Reported measurements

[experimental] Ni0.96Co0.04: Young's modulus = 215 GPa
[experimental] Al2O3 (ceramic, sintered commercial grade, density 3.75 g/cm3, not fully dense, 298 K): Young's modulus = 330 GPa
[experimental] Cu (film, electrodeposited, sulfate bath): Young's modulus = 108 GPa
[experimental] SiC (ceramic, sintered, 1673 K): Young's modulus = 383 GPa
[experimental] Fe (293 K): Young's modulus = 208 GPa
[experimental] SiC (ceramic, sintered polycrystalline fiber, density 3.15 g/cm3): Young's modulus = 400 GPa
[experimental] Cu3Sn (orthorhombic ε): Young's modulus = 133.49 GPa
[experimental] Al (film, 1000 nm thick, on Si): Young's modulus = 69.3 GPa